As measured, LiAlSi2O6 (at 589 nm, spodumene, natural gem-quality, least principal value) is found to have a refractive index of 1.66. BaF2 (at 1050 nm, 300 K) was studied experimentally, and its refractive index equals 1.4683. As measured, ZnCO3 (at 589 nm, smithsonite, natural mineral, in the basal plane) is found to have a refractive index of 1.848. As measured, Al4(Si4O10)(OH)8 (at 589 nm, nacrite, single value) is found to have a refractive index of 1.56. Ca2Mg5Si8O22(OH)2 (at 589 nm, tremolite, middle principal value) was studied experimentally, and its refractive index equals 1.622. As measured, KAl2(AlSi3O10)(OH)2 (muscovite, natural mica) is found to have a refractive index of 1.6. AlAs (F-43m, zincblende, near the band gap energy, 298 K) was studied experimentally, and its refractive index equals 3.2. NaAlSi3O8 (at 589 nm, plagioclase, natural albite, greatest principal value) was studied experimentally, and its refractive index equals 1.5391. As measured, CaMoO4 (I41/a, at 533 nm, powellite, artificial, along c) is found to have a refractive index of 1.993. As measured, CsK2Sb (at 532 nm) is found to have a refractive index of 3.21. As measured, Be3Al2Si6O18 (at 589 nm, beryl, hydrothermal synthetic emerald, along c) is found to have a refractive index of 1.568. As measured, K2TaCl6 is found to have a refractive index of 1.789. ErFeO3 (at 445500 nm, orthoferrite, at 673 GHz, along b, 300 K) was studied experimentally, and its refractive index equals 4.83. (NH4)2Ca(SO4)2(H2O) (P21/m, at 589 nm, koktaite, greatest principal value) was studied experimentally, and its refractive index equals 1.536. As measured, CaCO3 (at 589 nm, orthorhombic, greatest principal value, 298 K) is found to have a refractive index of 1.685. As measured, LiTaO3 (at 750 nm, along c) is found to have a refractive index of 2.1634.